Values from experiment

As measured, Cs is found to have a melting point of 301.7 K.
Pu (I) was studied experimentally, and its melting point equals 913 K.